Experimental results

## Al
Measured results
cohesive energy: 323 kJ/mol

## Mn (standard enthalpy of atomization at 298 K, 298 K)
Measured results
cohesive energy: 279 kJ/mol